compound & method & band gap [eV] \\
\hline
CuInSe2 (film, direct, absorption, 300 K) & experiment & 0.97 \\
Ga0.5In0.5P (film, photoluminescence peak energy, disordered alloy, photoluminescence, 4 K) & experiment & 2.01 \\